Experimental results

Measurements on TiO2 (P42/mnm, at 589 nm, rutile, average over directions) yield a refractive index of 2.75.
By experiment, one obtains for LiNbO3 (film, at 633 nm, TE polarisation, sputtered on sapphire) a refractive index of 2.28.
Measurements on FeSO4OH(H2O)5 (at 589 nm, fibroferrite, along c) yield a refractive index of 1.57.
By experiment, one obtains for Y2OSiO4 (at 589 nm, least principal value) a refractive index of 1.807.
By experiment, one obtains for SiO2 (at 589.56 nm, α-quartz, along c) a refractive index of 1.554.
By experiment, one obtains for (NH4)3ZnCl5 (at 589 nm) a refractive index of 1.538.
By experiment, one obtains for MnSO4(H2O)5 (at 589 nm) a refractive index of 1.495.
Measurements on (NH4)2Co(SO4)2(H2O)6 (at 671 nm, least principal value) yield a refractive index of 1.4876.
Measurements on Rb (at 589.3 nm) yield a refractive index of 0.131.
By experiment, one obtains for CsAl(SO4)2(H2O)12 (at 589 nm) a refractive index of 1.4568.
By experiment, one obtains for Pr2(MoO4)3 (at 589 nm, along c) a refractive index of 2.007.
By experiment, one obtains for CdS (P63mc, at 589 nm, greenockite) a refractive index of 2.52.